formula, source, heat capacity [J/(mol K)]
VC (293 K), experimental, 32.2
NaCN, experimental, 67.8
"Al2O3 (ruby, Cr-doped (ruby))", experimental, 77.5
Sn, experimental, 27.84
InP (273.2 K), experimental, 44.52
"Ni (α, 298 K)", experimental, 25.77
PbO2 (291 K), experimental, 64.2
"Y (hexagonal, 298 K)", experimental, 25.3
"W (Im-3m, bcc, 273 K)", experimental, 23.9
"CsCl (α, 299.38 K)", experimental, 52.46
Ca(OH)2 (298 K), experimental, 87
NiSO4(H2O)6 (α), experimental, 327.9
"TeO2 (tetragonal, 298 K)", experimental, 63.99
"B (amorphous, 298 K)", experimental, 11.9
Mg (273 K), experimental, 23.6
Hg2I2 (tetragonal), experimental, 106